By experiment, one obtains for La0.8Sr0.2Fe0.05Co0.95O3 (perovskite, single high-spin Fe3+ site; oxygen-deficient O3-d, for Fe, 4.2 K) a hyperfine field of 47 T. Measurements on Ho2Ti2O7 (powder, from nuclear level splitting, zero applied field, for Ho) yield a hyperfine field of 702 T.